Reported measurements

Experiment gives MnSO4(H2O) (szmikite) a unit cell of a = 7.116 Å, b = 7.667 Å, c = 7.92 Å. Experiment gives MgSe (rock-salt) a unit cell of a = 5.462 Å. Experiment gives Ru0.5Ni0.5Sb3 (Im-3, skutterudite) a unit cell of a = 9.178 Å. Experiments find that Na2SO4 (thenardite) has a unit cell of b = 12.3 Å, c = 9.8 Å. Experiments find that Ti3Sb (I4/mcm, body-centred tetragonal) has a unit cell of a = 10.465 Å, c = 5.264 Å. Experiments find that MgIn2S4 (Fd-3m, spinel) has a unit cell of a = 10.719 Å. Experiment gives Pb11Sb12S29 (dadsonite) a unit cell of a = 19.05 Å, b = 4.11 Å, c = 17.33 Å. Experiments find that Zn3(AsO3)2 (reinerite) has a unit cell of a = 6.091 Å, b = 14.397 Å, c = 7.804 Å. Experiments find that ErCrO3 (orthorhombic, Pbnm setting) has a unit cell of a = 5.223 Å, b = 5.516 Å, c = 7.519 Å. Experiment gives PbWO4 (tetragonal) a unit cell of a = 5.44 Å, c = 12.01 Å. Experiment gives CaCO3(H2O) (P3112, monohydrocalcite, synthetic) a unit cell of a = 10.62 Å, c = 7.54 Å. Experiment gives Hg0.75Mo0.25Sr2CuO4.6 (P4/mmm, powder) a unit cell of a = 3.779 Å, c = 8.86 Å. Experiment gives Ca2MnO3.75F0.25 (I4/mmm, powder, K2NiF4 type, along c, 298 K) a unit cell of c = 12.01 Å. Experiments find that Al2O3 has a unit cell of a = 4.76 Å, c = 13 Å. Experiment gives GeSe (orthorhombic) a unit cell of a = 4.38 Å, b = 3.82 Å, c = 10.79 Å. Experiment gives NiSeO3(H2O)2 (ahlfeldite) a unit cell of a = 7.519 Å, b = 8.751 Å, c = 6.448 Å. Experiments find that Co2SnO4 (Fd-3m, spinel) has a unit cell of a = 8.658 Å. Experiment gives NbN0.98 (hexagonal, below 1230 °C) a unit cell of a = 2.968 Å, c = 5.535 Å. Experiment gives Cu2HgGeS4 (I-42m, stannite, 300 K) a unit cell of a = 5.49 Å, c = 10.55 Å. Experiments find that Pr0.6Dy0.4Al2 has a unit cell of a = 7.93 Å. Experiment gives FeSe (monolayer, epitaxially strained monolayer on SrTiO3) a unit cell of a = 3.9 Å. Experiments find that Li2WTeO6 has a unit cell of a = 5.395 Å, b = 12.944 Å, c = 7.015 Å. Experiment gives FeSe0.9 (P4/nmm, powder, tetragonal) a unit cell of a = 3.771 Å, c = 5.528 Å. Experiment gives CrP (MnP type, Pbnm setting) a unit cell of b = 5.362 Å, c = 3.112 Å. Experiments find that CuTlS2 (I-42d, chalcopyrite, 298 K) has a unit cell of a = 5.58 Å, c = 11.17 Å. Experiments find that Gd2Br2C (P-3m1, 1T) has a unit cell of a = 3.821 Å, c = 9.824 Å. Experiment gives MoB (I41/amd, MoB type, tetragonal) a unit cell of a = 3.105 Å. Experiment gives Al3Y (P63/mmc, hexagonal, low-temperature) a unit cell of a = 6.299 Å, c = 4.584 Å. Experiments find that Tm2Co7B3 (P6/mmm, 298 K) has a unit cell of c = 12.84 Å. Experiment gives TiAl3 (tetragonal) a unit cell of c = 8.596 Å. Experiment gives TlErTe2 (R-3m, α-NaFeO2 type) a unit cell of a = 4.43 Å, c = 24.24 Å. Experiments find that Gd1.7Pr1.3Ga0.65Fe4.35O12 (Ia-3d, garnet) has a unit cell of a = 12.537 Å.